Experimental results

[measured] SiC (6H): breakdown field = 3.8 MV/cm
[measured] KAl2(AlSi3O10)(OH)2 (muscovite, 0.015 mm thick sheet): breakdown field = 1.465 MV/cm
[measured] SiC (P63mc, 6H, doping-dependent, along c, 298 K): breakdown field = 3 MV/cm
[measured] RbBr: breakdown field = 0.6 MV/cm
[measured] BeO (ceramic): breakdown field = 0.15 MV/cm
[measured] LiF (288 K): breakdown field = 3.11 MV/cm
[measured] ZnS (film, d-c, evaporated film): breakdown field = 0.2 MV/cm
[measured] RbI: breakdown field = 0.5 MV/cm
[measured] NaCl (nominally pure, mean, 70 us impulses, 473 K): breakdown field = 1.3 MV/cm
[measured] SiO2 (amorphous, film, deposited film, N2O flow 160 sccm, at 1 mA/cm2): breakdown field = 7.7 MV/cm
[measured] SiO2 (amorphous, film, reactively sputtered film, 0.1 um thick): breakdown field = 3 MV/cm
[measured] Al2O3 (ceramic, nominal 99.9% Al2O3, 0.25 mm thick specimen, 298 K): breakdown field = 0.315 MV/cm
[measured] ZnS (film, evaporated): breakdown field = 0.2 MV/cm
[measured] Si3N4 (amorphous, film, PECVD film): breakdown field = 5 MV/cm
[measured] SiO2 (amorphous, fused quartz, typical value): breakdown field = 0.08 MV/cm
[measured] Al2O3 (film, evaporated, 1.5 um thick): breakdown field = 0.3 MV/cm